composition & method & heat of adsorption [kcal/mol] \\
\hline
Co (powder, initial heat, powder from nitrate, for O2) & experiment & 122 \\
Si (film, evaporated film, maximum value during coverage from zero to one, for O2) & experiment & 230 \\
ZnO (initial heat, fast chemisorption, for C2H4) & experiment & 25 \\
Pd (for O2) & experiment & 67 \\
Pd (film, initial value, for CO, 273 K) & experiment & 43 \\
Cr (film, initial heat, for CO2, 298 K) & experiment & 115 \\
Ni (catalyst, initial differential heat, H2 and D2, for H2, 273 to 298 K) & experiment & 24 \\
Pt (dilute layer, chemisorption, for H2) & experiment & 27 \\
Pt ((111) face, fcc, for NO) & experiment & 27 \\
W (zero coverage, above 195 K, for H2) & experiment & 46 \\
Ta (physisorption, approximate, for Xe) & experiment & 5.3 \\
Ni ((111) face, bond energy per adsorbed atom, for N) & experiment & 135 \\